Experimental results

Experiment gives CaMg(CO3)2 (dolomite) a thermal conductivity of 5.1 W/(m K).

Experiment gives C (Fd-3m, diamond) a thermal conductivity of 2600 W/(m K).

Experiment gives AlN (ceramic, sintered with Y2O3 24 h at 1900 C, no grain boundary phase left, 0.04 wt% O, 293 K) a thermal conductivity of 254 W/(m K).

Experiment gives Ce (300 K) a thermal conductivity of 11 W/(m K).

Experiment gives ZnSnAs2 a thermal conductivity of 6 W/(m K).

Experiment gives SiO2 (amorphous, fused silica, 300 K) a thermal conductivity of 1.4 W/(m K).

Experiments find that Ni (fcc, 293 K) has a thermal conductivity of 81 W/(m K).

Experiment gives Si3N4 (ceramic, sintered reaction-bonded, Y2O3 and MgO additives, post-sintered 24 h at 1900 C) a thermal conductivity of 133 W/(m K).

Experiments find that ZrO2 (ceramic, typical structural ceramic, 298 K) has a thermal conductivity of 2 W/(m K).

Experiment gives Y (rod specimen, longitudinal, 311 K) a thermal conductivity of 10 W/(m K).

Experiment gives MgO (>99.9% pure, 573 K) a thermal conductivity of 16 W/(m K).

Experiments find that La2(Zr0.7Ce0.3)2O7 (ceramic, sol-gel sample, corrected to full density, heat capacity from Neumann-Kopp rule, 973 K) has a thermal conductivity of 0.84 W/(m K).

Experiment gives CuSO4(H2O)5 (273 K) a thermal conductivity of 2.3 W/(m K).

Experiments find that SiO2 (amorphous, 377 K) has a thermal conductivity of 1.2 W/(m K).

Experiments find that MgO (cubic, 311 K) has a thermal conductivity of 38 W/(m K).

Experiments find that Ti (bulk, 300 K) has a thermal conductivity of 22 W/(m K).